Values from experiment

Q: What activation energy of diffusion has been measured for Ni61Sn39 (P63/mmc, B8_2, for Ni, along c)?
A: 2.24 eV.

Task: give the experimental result for Fe (Fm-3m, γ, fcc, interstitial, for N).
Answer: activation energy of diffusion 1.7412 eV

Q: What activation energy of diffusion has been measured for GaAs (for Mg, 1073 to 1473 K)?
A: 1.22 eV.

Q: What activation energy of diffusion has been measured for TlAl11O17 (β-alumina, for Tl)?
A: 0.357 eV.

Task: give the experimental result for Ge (for Al, 1023 to 1123 K).
Answer: activation energy of diffusion 3.24 eV

Task: give the experimental result for Si (for P, 1373 to 1623 K).
Answer: activation energy of diffusion 3.7 eV

Q: What activation energy of diffusion has been measured for NaCl (pure crystal, fit restricted to this range, for Sr, 873 to 1023 K)?
A: 1.35 eV.

Q: What activation energy of diffusion has been measured for W (Im-3m, bcc, single-mechanism analysis, for W, 1700 to 3400 K)?
A: 5.82 eV.

Q: What activation energy of diffusion has been measured for Zr0.81Y0.19O2 (fluorite, tracer diffusion, for O)?
A: 1 eV.

Task: give the experimental result for LiTaO3 (effective, proton exchange in benzoic acid, for H, along c).
Answer: activation energy of diffusion 1.08 eV

Task: give the experimental result for ZnS (for Al, 1073 to 1273 K).
Answer: activation energy of diffusion 1.28 eV

Task: give the experimental result for Si (neutral defect term only, for As).
Answer: activation energy of diffusion 3.44 eV

Q: What activation energy of diffusion has been measured for ZnCr2O4 (Fd-3m, spinel, 65Zn tracer, for Zn)?
A: 3.72 eV.

Task: give the experimental result for SiO2 (amorphous, for He, 297 to 573 K).
Answer: activation energy of diffusion 0.24 eV

Task: give the experimental result for Tl (P63/mmc, hcp, for Au, along c).
Answer: activation energy of diffusion 0.122 eV

Task: give the experimental result for Ca0.95Na0.05Al1.95Si2.05O8 (plagioclase, for Mg, along b).
Answer: activation energy of diffusion 2.6325 eV

Task: give the experimental result for Al (for Al).
Answer: activation energy of diffusion 1.38 eV

Q: What activation energy of diffusion has been measured for Cu (for Al)?
A: 1.7137 eV.

Q: What activation energy of diffusion has been measured for CoO (self-diffusion, in air, for O)?
A: 3 eV.

Task: give the experimental result for Ti (β, solid solution, for C, 1273 to 1973 K).
Answer: activation energy of diffusion 0.82826 eV

Task: give the experimental result for Cu (for Cu).
Answer: activation energy of diffusion 2.1248 eV

Task: give the experimental result for SiO2 (amorphous, water diffusing in silica, for H2O).
Answer: activation energy of diffusion 0.79 eV

Task: give the experimental result for Mo (for H).
Answer: activation energy of diffusion 0.39 eV

Task: give the experimental result for Al (for Al).
Answer: activation energy of diffusion 1.26 eV